Reported measurements

compound & method & hyperfine field [T] \\
\hline
Gd2Fe14B (4e site, for Fe, 298 K) & experiment & 26.2 \\